Laboratory data

By experiment, one obtains for SiO2 (polycrystal, quartz, natural mineral in ore) a unit cell of a = 4.9 Å. Measurements on PrMg3 (BiF3 type (D03)) yield a unit cell of a = 7.39 Å. By experiment, one obtains for YbI2 a unit cell of a = 4.5 Å, c = 6.97 Å. By experiment, one obtains for GaN (P63mc, wurtzite) a unit cell of a = 3.19 Å, c = 5.19 Å. By experiment, one obtains for Tl (Im-3m, β (bcc), high-temperature phase, above 230 C) a unit cell of a = 3.88 Å. By experiment, one obtains for Al(IO3)2NO3(H2O)6 (P321) a unit cell of a = 6.76 Å, c = 8.09 Å. Measurements on PtSb2 (Pa-3) yield a unit cell of a = 6.43 Å. By experiment, one obtains for TiHf0.13 (P63/mmc, α (hcp)) a unit cell of a = 2.98 Å, c = 4.72 Å. Measurements on K4Ni(NO2)6 (Fm-3, K3Co(NO2)6 type) yield a unit cell of a = 10.49 Å. Measurements on Ba6TiNb4O18 (R-3m, powder, 18L) yield a unit cell of a = 5.79 Å, c = 42.49 Å. By experiment, one obtains for Ti2Ni (f.c.c., Fe3W3C type) a unit cell of a = 11.33 Å. By experiment, one obtains for Al2Si4O10(OH)2 (pyrophyllite, monoclinic) a unit cell of a = 5.17 Å, b = 8.96 Å, c = 18.68 Å.